What is the band gap of lead thiohypodiphosphate (Pb2P2S6)? It is approximately 2.57 eV. ZnEuGeS4 has a band gap of 2.26 eV.